Measured properties

composition, source, Curie-Weiss temperature [K]
"Bi0.5Sr0.25Ba0.25Fe0.5Mn0.25Ti0.25O3 (ceramic, double perovskite)", experimental, -120